Values from experiment

Q: What band gap has been measured for Ga0.2In0.8As (film, direct; epitaxial single crystal on (100) GaAs, n = 1e17-1e18 cm-3, electroreflectance, 300 K)?
A: 0.5 eV.

Task: give the experimental result for SiC (P63mc, 4H, excitonic gap, exciton binding energy not added, 2 K).
Answer: band gap 3.3 eV